Researchers measured In (enthalpy of atomisation at 298 K, 298 K) and found that its cohesive energy is 244 kJ/mol. Researchers measured Mn (sublimation enthalpy at 25 C, 298 K) and found that its cohesive energy is 281 kJ/mol. Researchers measured Os (sublimation enthalpy to monatomic gas at 298 K, 298 K) and found that its cohesive energy is 791 kJ/mol. Researchers measured Ga (0 K) and found that its cohesive energy is 276 kJ/mol. When Si (sublimation enthalpy at 298 K, not 0 K, 298 K) is measured, the cohesive energy is 450 kJ/mol. Researchers measured Pr (hexagonal) and found that its cohesive energy is 373 kJ/mol. When Pd (sublimation enthalpy at 298.15 K, 298 K) is measured, the cohesive energy is 373 kJ/mol. Researchers measured C (standard enthalpy of atomisation from the element's standard state, not 0 K energy) and found that its cohesive energy is 717 kJ/mol.